Laboratory data

formula & method & piezoelectric coefficient d14 [pC/N] \\
\hline
NH4H2PO4 (tetragonal) & experiment & -1.5 \\
SiO2 (quartz) & experiment & 0.7 \\
La3Ga5SiO14 (langasite) & experiment & -5.36 \\
GaAs & experiment & 2.7 \\
RbH2AsO4 (tetragonal I, 298 K) & experiment & 9.9 \\
SiO2 (α-quartz, 298 K) & experiment & -0.7 \\
Ba(NO2)2(H2O) & experiment & 0.47 \\
InAs (F-43m, zincblende) & experiment & -1.1 \\
NH4H2PO4 & experiment & 1.7 \\
SiO2 (quartz) & experiment & 0.644 \\
SiO2 (quartz) & experiment & -0.66 \\